Values from experiment

AlSb by measurement -> thermal conductivity 0.5 W/(cm K)
Cr (high-purity, 300 K) by measurement -> thermal conductivity 0.94 W/(cm K)
Ga0.8In0.2Sb (polycrystal, 300 K) by measurement -> thermal conductivity 0.068 W/(cm K)
NaCl (rock salt, 195.2 K) by measurement -> thermal conductivity 0.1 W/(cm K)
InSb (F-43m, zincblende) by measurement -> thermal conductivity 0.15 W/(cm K)
Ir (293 K) by measurement -> thermal conductivity 1.4 W/(cm K)
Dy (α, 298 K) by measurement -> thermal conductivity 0.11 W/(cm K)
Na0.513WO3 (along [100], 362 K) by measurement -> thermal conductivity 0.16 W/(cm K)
CrSi2 (polycrystal, 573 K) by measurement -> thermal conductivity 0.054 W/(cm K)
Ni (high-purity, 100 K) by measurement -> thermal conductivity 1.6 W/(cm K)
Cd (hcp, 298 K) by measurement -> thermal conductivity 1 W/(cm K)
Ir (fcc, 283 to 373 K) by measurement -> thermal conductivity 1.5 W/(cm K)
Pt (99.9% Pt) by measurement -> thermal conductivity 0.7 W/(cm K)
Ni (high-purity specimen, 300 K) by measurement -> thermal conductivity 0.91 W/(cm K)
Pt (99.999% pure, 100 K) by measurement -> thermal conductivity 0.79 W/(cm K)
Sn (purity at least 99.9%, 80 K) by measurement -> thermal conductivity 0.91 W/(cm K)
Mg (293 K) by measurement -> thermal conductivity 1.6 W/(cm K)
Mo3Si (polycrystal, 573 K) by measurement -> thermal conductivity 0.4 W/(cm K)
Al6Si2O13 (mullite, 445.6 K) by measurement -> thermal conductivity 0.029 W/(cm K)
Al2O3 (R-3c, ceramic, α, 99.5% pure, not fully dense (3.87 g/cm3), 293 K) by measurement -> thermal conductivity 0.35 W/(cm K)
Bi2(SnO3)3 (ceramic, sample density 7.60 g/cm3, 339.3 K) by measurement -> thermal conductivity 0.028 W/(cm K)
Y2O3 (ceramic, corrected to zero porosity, 1366.5 K) by measurement -> thermal conductivity 0.029 W/(cm K)
Ca2GeO4 (cunyite, Cr4+-doped laser crystal, 298 K) by measurement -> thermal conductivity 0.03 W/(cm K)
Gd3Ga5O12 (Nd-doped laser crystal) by measurement -> thermal conductivity 0.09 W/(cm K)
C (Fd-3m, film, diamond, CVD film, approximate) by measurement -> thermal conductivity 20 W/(cm K)
W (99.99+% pure, 900 K) by measurement -> thermal conductivity 1.2 W/(cm K)
Ni0.3Zn0.7Fe2O4 (ceramic, large grained, density 5.1 g/cm3, in vacuum, 201 K) by measurement -> thermal conductivity 0.036 W/(cm K)
BN (hexagonal, pyrolytic (CVD), turbostratic, along c, 293 K) by measurement -> thermal conductivity 0.014 W/(cm K)
C (Fd-3m, film, diamond, CVD polycrystalline film 0.31 mm thick, in-plane, sample SQ-X) by measurement -> thermal conductivity 8 W/(cm K)
Zr (approximate value, temperature only roughly 1000 K, 1000 K) by measurement -> thermal conductivity 0.23 W/(cm K)
BeO (ceramic, wurtzite, 298 K) by measurement -> thermal conductivity 2.6 W/(cm K)
LaFe4Sb12 (lattice part, 298 K) by measurement -> thermal conductivity 0.017 W/(cm K)